Researchers measured Mg7SiB2N8 (monoclinic) and found that its unit cell is a = 10.56 Å, b = 6.9 Å, c = 5.91 Å.
When NdFe5.72Co4.28SiC0.5 (I41/amd, BaCd11 type) is measured, the unit cell is a = 10 Å, c = 6.49 Å.
Researchers measured UB2 (hexagonal, B-poor) and found that its unit cell is a = 3.13 Å, c = 3.99 Å.
When CeB8O11(OH)5 is measured, the unit cell is a = 9.87 Å, b = 14.19 Å, c = 7.96 Å.
When Cs2CdNiF6 (R-3m, 12L elpasolite, Cs2NaCrF6 type) is measured, the unit cell is a = 6.29 Å, c = 30.5 Å.
When PbAl2S4 (orthorhombic) is measured, the unit cell is a = 10.18 Å, b = 10.3 Å, c = 6.05 Å.
Researchers measured Sb2S3 (stibnite) and found that its unit cell is a = 11.3 Å, b = 11.31 Å, c = 3.84 Å.
Researchers measured MnFe2O4 (quenched from 1400 C) and found that its unit cell is a = 8.52 Å.
Researchers measured CsPbI3 (orthorhombic perovskite) and found that its unit cell is a = 8.85 Å.
Researchers measured MnI2 (P-3m1, CdI2 type (C6)) and found that its unit cell is a = 4.17 Å, c = 6.83 Å.
When Sc (P63/mmc, alpha, hcp, 298 K) is measured, the unit cell is a = 3.31 Å, c = 5.27 Å.
When Ba (bcc) is measured, the unit cell is a = 5.01 Å.
When Sr2ZnGe2OS6 (tetragonal) is measured, the unit cell is a = 9.43 Å.
Researchers measured NaYF4 (P-6, hexagonal, low-temperature) and found that its unit cell is a = 5.97 Å, c = 3.52 Å.
Researchers measured NbB (orthorhombic) and found that its unit cell is a = 3.3 Å, b = 8.71 Å.
When BaFeO3 (tetragonal perovskite type) is measured, the unit cell is a = 3.98 Å, c = 4.01 Å.
Researchers measured FeS (P63/mmc, NiAs type) and found that its unit cell is a = 3.44 Å, c = 5.76 Å.
When BiNBa3 (P63/mmc, 2H, BaNiO3 type) is measured, the unit cell is a = 7.61 Å, c = 6.68 Å.
When Pd2Si (P-62m, Fe2P type) is measured, the unit cell is a = 6.49 Å.
Researchers measured Mn2N (hexagonal) and found that its unit cell is c = 4.52 Å.
When KFe(SO4)2(H2O) (krausite) is measured, the unit cell is a = 7.92 Å, b = 5.15 Å, c = 9.01 Å.
Researchers measured La0.6Sr0.4MnO3 (R-3c, rhombohedral perovskite) and found that its unit cell is a = 5.5 Å, c = 13.36 Å.
When Rb2KC60 (fcc, sample 1 of 2, same nominal composition) is measured, the unit cell is a = 14.34 Å.
When EuC2 (I4/mmm, α, tetragonal CaC2 type) is measured, the unit cell is a = 4.08 Å, c = 6.7 Å.
When P4S3 (orthorhombic, Pmnb setting) is measured, the unit cell is a = 9.66 Å, b = 10.6 Å, c = 13.67 Å.
Researchers measured Ca2(SiO3OH)(OH) (dicalcium silicate α-hydrate, orthorhombic) and found that its unit cell is b = 9.22 Å, c = 10.61 Å.
Researchers measured KAlSi2O6 (leucite, a and c equal at this temperature, 898 K) and found that its unit cell is a = 13.4 Å.
Researchers measured SrMn0.5Ta0.5O3 (cubic perovskite) and found that its unit cell is a = 3.99 Å.
When NiMnSb (half-Heusler) is measured, the unit cell is a = 5.93 Å.
When LaNi4Mn (polycrystal) is measured, the unit cell is a = 5.09 Å, c = 4.08 Å.
Researchers measured As15Ga10Pd75 (P4/mmm, powder, TlAsPd5 type) and found that its unit cell is a = 3.95 Å, c = 6.88 Å.
Researchers measured NH4MnF4(H2O)2 and found that its unit cell is a = 11.99 Å, b = 6.28 Å, c = 10.38 Å.